Values from experiment

formula	piezoelectric coefficient d15 (experimental) [pC/N]
BaTiO3 (ceramic, poled ceramic)	267